Measured properties

- Gd0.24Fe0.38Co0.38 (amorphous, film, perpendicular uniaxial constant Ku, evaporated film, 298 K): magnetic anisotropy constant (measured) 0.0033 MJ/m³
- Mn0.53Mg0.75Co0.023Fe1.71O3.98 (88 K): magnetic anisotropy constant (measured) 0.0189 MJ/m³
- Ho3Fe5O12 (80 K): magnetic anisotropy constant (measured) -0.08 MJ/m³
- CoFe2O4 (K1, torque in (100) plane): magnetic anisotropy constant (measured) 0.26 MJ/m³
- MnBi (P63/mmc, film, NiAs-type low-temperature phase, c-axis textured film, composition Mn52Bi48): magnetic anisotropy constant (measured) 1.4 MJ/m³
- Fe (K1, approximate): magnetic anisotropy constant (measured) 0.048 MJ/m³
- Ni (fcc, 4.2 K): magnetic anisotropy constant (measured) -0.1264 MJ/m³
- Mn0.747Fe2.241O4 (200 K): magnetic anisotropy constant (measured) -0.00081 MJ/m³